Laboratory data

In the laboratory, Cu (orientation average, 298 K) shows a transverse speed of sound of 2.27 km/s.